Measured properties

Mn1.05Fe1.95O4 (along [100], 173 K) by measurement -> saturation magnetostriction -37 10⁻⁶
(MnO)7(MgO)50(Fe2O3)43 (nominal oxide composition, along [100], 300 K) by measurement -> saturation magnetostriction -29.2 10⁻⁶
TlMnF3 (antiferromagnetic state, along [100], 4.2 K) by measurement -> saturation magnetostriction -3.2 10⁻⁶
CuFe2O4 (spinel, 293 K) by measurement -> saturation magnetostriction -10 10⁻⁶
Ni0.802Fe0.168W0.031 (W-Permalloy, converted from wt.%, along [111]) by measurement -> saturation magnetostriction 0.63 10⁻⁶
Fe72.6Ga27.4 (polycrystal, D0_3, as-cast, measured parallel to field, 298 K) by measurement -> saturation magnetostriction 130 10⁻⁶
Fe82Si18 (amorphous, film, as-deposited, rf sputtered on glass) by measurement -> saturation magnetostriction 26 10⁻⁶
Fe80Ga17.5Al2.5 (polycrystal, <001>-textured rod, along rod axis, maximum value, grown at 22.5 mm/h) by measurement -> saturation magnetostriction 234 10⁻⁶
NiFe2O4 (spinel, along [100]) by measurement -> saturation magnetostriction -46 10⁻⁶
CoFe2O4 (typical value) by measurement -> saturation magnetostriction -110 10⁻⁶
Co82Zr6Mo12 (film, 500 Å thick) by measurement -> saturation magnetostriction 0.1 10⁻⁶
Fe80P16B1C3 (amorphous) by measurement -> saturation magnetostriction 30 10⁻⁶
Fe3O4 (Fd-3m, polycrystal, magnetite, inverse spinel, 298 K) by measurement -> saturation magnetostriction 35 10⁻⁶
Fe5Co70Si15B10 (amorphous) by measurement -> saturation magnetostriction -0.1 10⁻⁶
Ni (Fm-3m, fcc, along [111]) by measurement -> saturation magnetostriction -25 10⁻⁶
MnBi (P63/mmc, NiAs type, parallel to field in basal plane, extrapolated to saturation, in the basal plane, 298 K) by measurement -> saturation magnetostriction -800 10⁻⁶
Ni (Fm-3m, fcc, along [100], 298 K) by measurement -> saturation magnetostriction -66 10⁻⁶
CuFe2O4 (tetragonal spinel) by measurement -> saturation magnetostriction -10 10⁻⁶
Ni (polycrystal, fibre-textured wire, no tension, longitudinal) by measurement -> saturation magnetostriction -30 10⁻⁶
Co0.5Fe0.5 (approximate composition, typical value, along [100]) by measurement -> saturation magnetostriction 148 10⁻⁶
Ni87.9Co0.5Mn11.4 (polycrystal, slowly cooled, ordered, 290 K) by measurement -> saturation magnetostriction -8 10⁻⁶
Fe3O4 (along [100], 80 K) by measurement -> saturation magnetostriction -20 10⁻⁶
MgFe2O4 (spinel, along [111]) by measurement -> saturation magnetostriction 1.7 10⁻⁶
Fe73Al5Ga2P10B6Si4 (amorphous) by measurement -> saturation magnetostriction 33 10⁻⁶
Tb3Fe5O12 (garnet, along [111], 4.2 K) by measurement -> saturation magnetostriction 2420 10⁻⁶
Ni94.9Co1.0Si4.1 (polycrystal, 90 K) by measurement -> saturation magnetostriction -22 10⁻⁶
Ni0.482Fe0.518 (cooled at 1.2 C/h, more nearly ordered, along [111], 298 K) by measurement -> saturation magnetostriction 27.5 10⁻⁶
Ni0.49Fe0.51 (approximate composition, typical value, along [111]) by measurement -> saturation magnetostriction 27 10⁻⁶
Ni0.5Zn0.5Fe2O4 (ceramic) by measurement -> saturation magnetostriction -11 10⁻⁶
Gd3Fe5O12 (Ia-3d, garnet, along [100], 196 K) by measurement -> saturation magnetostriction 1.7 10⁻⁶
Fe81.6Ga18.4 (polycrystal, strongly eta-textured rod, as-grown, strain from demagnetised state, zero stress, along rod axis) by measurement -> saturation magnetostriction 200 10⁻⁶
Ni80.7Co0.6Cu18.7 (polycrystal, 290 K) by measurement -> saturation magnetostriction -12.5 10⁻⁶